Laboratory data

compound	melting point (experimental) [K]
Rh	2253
TaB2 (P6/mmm)	3310